Values from experiment

| composition | refractive index, experimental |
|---|---|
| YPO4 (at 589 nm, xenotime, greatest principal value) | 1.816 |
| LiInSe2 (at 2000 nm, as-grown crystal, n_X, least principal value) | 2.253 |
| BaSnO3 (Pm-3m, at 355 nm, cubic perovskite, melt-grown) | 2.35 |
| Ag3Br2I (Fm-3m, at 589 nm, rock-salt) | 2.299 |
| Mg3Ce2(NO3)12(H2O)24 (at 589 nm, least principal value) | 1.5176 |
| ZnS (at 467 nm) | 2.449 |
| Mg6Mn2(CO3)(OH)16(H2O)4 (at 589 nm, desautelsite, in the basal plane) | 1.569 |
| Cu (at 589.3 nm) | 0.64 |
| SiO2 (at 589 nm, coesite, mean of the principal indices) | 1.59 |
| Al2SiO5 (Pnnm, at 589 nm, andalusite, least principal value) | 1.63 |
| CdS (P63mc, at 589 nm, greenockite) | 2.52 |
| Ca2Cu5Sb(AsO4)4(OH)6Cl(H2O)6 (C2/m, at 589 nm, richelsdorfite, least principal value) | 1.689 |
| LiNbO3 (at 100000 nm, along c) | 5.66 |
| K1.65(NH4)0.35SO4 (Pnma, at 589 nm, taylorite, approximate composition, greatest principal value) | 1.5062 |
| Rb2Cu(SO4)2(H2O)6 (P21/c, at 589 nm, middle principal value) | 1.4906 |
| ZnAl2O4 (Fd-3m, at 589 nm, gahnite) | 1.8 |